Measurements on TaN (Fm-3m, fcc) yield a melting point of 3090 °C.

By experiment, one obtains for SbCl5 (P63/mmc) a melting point of 4 °C.

By experiment, one obtains for SiCl2F2 a melting point of -140 °C.

Measurements on Bi2S3 yield a melting point of 760 °C.

By experiment, one obtains for B5H11 a melting point of -120 °C.

Measurements on Cu2FeGeSe4 (tetragonal) yield a melting point of 739 °C.

Measurements on Al4C3 yield a melting point of 2100 °C.

Measurements on CdI2 (α, hexagonal) yield a melting point of 385 °C.

By experiment, one obtains for Cl2 (solid) a melting point of -101 °C.

By experiment, one obtains for B a melting point of 2080 °C.

By experiment, one obtains for CrAl4 (incongruent) a melting point of 1030 °C.

Measurements on Na2S(H2O)9 yield a melting point of 49 °C.

By experiment, one obtains for Tl2UF6 a melting point of 620 °C.

Measurements on MgGeO3 yield a melting point of 1700 °C.

Measurements on Rb2MoO4 yield a melting point of 938 °C.

By experiment, one obtains for Li2CO3 a melting point of 730 °C.